It takes around 1.65 eV to lift an electron across the bandgap of CsSnIBr2. CuTeBr has a 1.4 eV bandgap.